Experimental results

Task: give the experimental result for HgGa2S4 (if edge interpreted as indirect, unpolarized light, absorption edge).
Answer: optical gap 2.79 eV

Task: give the experimental result for As34.25Se65.75 (amorphous, glass; edge at 15% transmission, 0.178 cm thick (absorption about 8 cm-1), optical transmission, 298 K).
Answer: optical gap 1.53 eV

Q: What optical gap has been measured for MoO3 (film, CVD, as-deposited, indirect allowed extrapolation, spectrophotometry)?
A: 2.55 eV.

Q: What optical gap has been measured for SiC (P63mc, 4H, exciton energy gap, 0 K)?
A: 3.27 eV.

Task: give the experimental result for WO3 (amorphous, film, anodic film, extrapolated mobility gap, approximate).
Answer: optical gap 3.1 eV

Task: give the experimental result for Cu2O (UV-VIS spectra).
Answer: optical gap 2.23 eV

Q: What optical gap has been measured for AlSb (polycrystal, approximate; linear fit extrapolated to 0 K, optical absorption, 0 K)?
A: 1.67 eV.

Task: give the experimental result for Ta2O5 (film, absorption threshold).
Answer: optical gap 4.6 eV

Task: give the experimental result for CuInSe2 (I-42d, film, chalcopyrite, direct, laser-annealed Cu/In/Se layers, optical absorptance).
Answer: optical gap 0.95 eV

Q: What optical gap has been measured for LiNbO3 (R3c, 298 K)?
A: 3.7 eV.

Task: give the experimental result for ReSi2 (indirect).
Answer: optical gap 0.12 eV

Q: What optical gap has been measured for ZnO (film, e-beam evaporated at room temperature, annealed at 500 or 800 °C, spectroscopic ellipsometry)?
A: 3.24 eV.

Q: What optical gap has been measured for NiP2 (monoclinic, optical absorption, 298 K)?
A: 0.73 eV.

Q: What optical gap has been measured for TiO2 (P42/mnm, rutile, indirect edge, E parallel to c, electroreflectance, along c, 80 K)?
A: 3.01 eV.

Task: give the experimental result for MnSi1.7 (film, direct gap, polycrystalline film, optical measurements, 298 K).
Answer: optical gap 0.7 eV

Q: What optical gap has been measured for TiO2 (P42/mnm, film, rutile, direct Tauc plot, 0.7 um chemical bath film, 30 h deposition, Tauc plot)?
A: 3.21 eV.

Task: give the experimental result for SiC (P63mc, 6H, exciton energy gap, 0 K).
Answer: optical gap 3.02 eV

Task: give the experimental result for AgInTe2 (77 K).
Answer: optical gap 1.06 eV

Q: What optical gap has been measured for InN (P63mc, film, 3e+17 carriers per cm³, wurtzite, absorption edge, not corrected for band filling, optical transmission)?
A: 0.64 eV.

Task: give the experimental result for KBr (band gap or two-photon absorption threshold).
Answer: optical gap 7.8 eV

Task: give the experimental result for Sr3Sc2Cu2S2O5 (polycrystal, direct, bulk).
Answer: optical gap 3.1 eV

Task: give the experimental result for GeO2 (amorphous, absorption edge, fused glass).
Answer: optical gap 5.6 eV

Q: What optical gap has been measured for SnO2 (P42/mnm, rutile)?
A: 3.59 eV.

Task: give the experimental result for Na0.891K0.009Ba0.1Nb0.9Ti0.1O3 (ceramic, direct-gap Tauc extrapolation, UV-visible Tauc plot).
Answer: optical gap 3.45 eV